BaF2 (adiabatic, 298 K) was studied experimentally, and its elastic constant C11 equals 92 GPa.

UO2 (Fm-3m, fluorite, 298 K) was studied experimentally, and its elastic constant C11 equals 390 GPa.

As measured, PbTe (altaite, 298 K) is found to have an elastic constant C11 of 105.3 GPa.

As measured, TiB2 (P6/mmm, hexagonal) is found to have an elastic constant C11 of 660 GPa.

Ho (P63/mmc, hcp, 300 K) was studied experimentally, and its elastic constant C11 equals 76.2 GPa.

Zn (hexagonal, adiabatic, 400 K) was studied experimentally, and its elastic constant C11 equals 155.9 GPa.

(Fe0.08Ca0.85Mn0.07)3Al2Si3O12 (Ia-3d, garnet) was studied experimentally, and its elastic constant C11 equals 317.7 GPa.

GaS (P63/mmc, β) was studied experimentally, and its elastic constant C11 equals 157 GPa.

TiC (298 K) was studied experimentally, and its elastic constant C11 equals 513 GPa.

(Fe0.52Ca0.01Mn0.46)3Al2Si3O12 (Ia-3d, garnet) was studied experimentally, and its elastic constant C11 equals 306.5 GPa.

Y (75 K) was studied experimentally, and its elastic constant C11 equals 83 GPa.

SiO2 (α-quartz, 298 K) was studied experimentally, and its elastic constant C11 equals 87.6 GPa.

As measured, Mg0.94Fe0.06SiO3 (orthorhombic pyroxene, 298 K) is found to have an elastic constant C11 of 229.3 GPa.

Pb (adiabatic, 0 K) was studied experimentally, and its elastic constant C11 equals 55.5 GPa.

MgSiO3 (perovskite) was studied experimentally, and its elastic constant C11 equals 481 GPa.

Ag (Fm-3m, fcc) was studied experimentally, and its elastic constant C11 equals 123 GPa.